Laboratory data

## Ni (fcc, printed as specific gravity, 293 K)
Experimental results
density: 8.908 g/cm³

## KNO3 (293 to 298 K)
Experimental results
density: 2.11 g/cm³

## SiO2 (tridymite, 473 K)
Experimental results
density: 2.22 g/cm³

## MnTiO3 (pyrophanite)
Experimental results
density: 4.54 g/cm³

## SmCl3(H2O)6
Experimental results
density: 2.38 g/cm³

## Tm (P63/mmc, hcp)
Experimental results
density: 9.318 g/cm³

## Al2SiO5 (Pnnm, andalusite)
Experimental results
density: 3.1 g/cm³

## MnS (β, cubic, 298 K)
Experimental results
density: 3.3 g/cm³

## As2O3 (amorphous)
Experimental results
density: 3.7 g/cm³

## Pt (cubic, 298 K)
Experimental results
density: 21.5 g/cm³

## CsTmSiS4 (X-ray density, orthorhombic)
Experimental results
density: 4.12 g/cm³

## BiOCl (P4/nmm, tetragonal, E0_1 type)
Experimental results
density: 7.717 g/cm³

## TiB
Experimental results
density: 4.5 g/cm³

## Co2C
Experimental results
density: 7.76 g/cm³

## Mo (polycrystal, drawn wire, 0.05 mm diameter)
Experimental results
density: 10.22 g/cm³

## Ag (approximate)
Experimental results
density: 10.6 g/cm³

## P (orthorhombic)
Experimental results
density: 2.7 g/cm³

## Cu (Fm-3m, fcc (A1), 293 K)
Experimental results
density: 8.927 g/cm³

## MnWO4 (P2/c, huebnerite, natural mineral)
Experimental results
density: 7.12 g/cm³

## Ba3Zn2Fe24O41 (Z-type hexagonal ferrite)
Experimental results
density: 5.37 g/cm³

## Cu (printed as specific gravity)
Experimental results
density: 8.96 g/cm³

## Bi2Se3 (paraguanajuatite)
Experimental results
density: 7.68 g/cm³

## H2O (ice IV)
Experimental results
density: 1.272 g/cm³

## As2O3 (arsenolite, 298 K)
Experimental results
density: 3.865 g/cm³